Experimental results

NbC (fcc, microhardness, 50 g load) | experimental | Vickers hardness 2060 kgf/mm²
NaBrO3 (75 g load) | experimental | Vickers hardness 215 kgf/mm²
Ag0.928Cd0.072 (annealed, approximate) | experimental | Vickers hardness 32 kgf/mm²
V (99.95% pure, iodide-process) | experimental | Vickers hardness 55 kgf/mm²